Experimental results

[measured] Nd3Ca4Na3(PO4)6F2 (P63/m, apatite): unit cell = a = 9.421 Å, c = 6.923 Å
[measured] CaCu3Ti4O12 (powder, calculated from (220) peak only): unit cell = a = 7.37 Å
[measured] Ca0.97Yb0.03F2.03 (Fm-3m, ceramic, fluorite): unit cell = a = 5.466 Å
[measured] YRuB2 (orthorhombic LuRuB2 type): unit cell = a = 5.918 Å, b = 5.297 Å, c = 6.377 Å
[measured] Nd (hexagonal close-packed, 293 K): unit cell = a = 3.658 Å, c = 11.8 Å
[measured] TaB2 (hexagonal): unit cell = a = 3.1 Å, c = 3.3 Å
[measured] KNbO3 (E2_1 (perovskite type), listed as cubic): unit cell = a = 4.02 Å
[measured] Cs2Ge4Se10 (monoclinic): unit cell = a = 6.991 Å, b = 11.36 Å, c = 12.594 Å